Values from experiment

compound, source, bond length [Å]
"KN3 (I4/mcm, KHF2 type, tetragonal, for K-N)", experimental, 2.96
"PdTe (P63/mmc, NiAs type, for Pd-Te)", experimental, 2.78
"MoCl4 (β, terminal Cl, for Mo-Cl)", experimental, 2.2
"Bi (rhombohedral, for Bi-Bi)", experimental, 3.1
SbSBr (for Sb-Br), experimental, 2.94
"CrF2 (P21/c, monoclinic, shortest of three distances, for Cr-F)", experimental, 1.98
"Sn (I41/amd, white tin (β), for Sn-Sn, 298 K)", experimental, 3.016
"BaY2CuO5 (Pnma, powder, shortest of several, for Y-O)", experimental, 2.277
"LiNaSO4 (mean over LiO4 tetrahedron, for Li-O)", experimental, 1.98
"CaSb2O6 (P-31m, powder, hexagonal, P-31m, doped with 2 mol% Mn4+, for Ca-O)", experimental, 2.43
"HgSb4S8 (C2/c, livingstonite, for Hg-S)", experimental, 2.35
"Co2(PO4)Cl (mean over PO4 tetrahedra, for P-O)", experimental, 1.536